Laboratory data

Experiments find that GaP (F-43m, zincblende, indirect, 77 K) has a band gap of 2.3 eV. Experiment gives Cu2Se a band gap of 1.2 eV.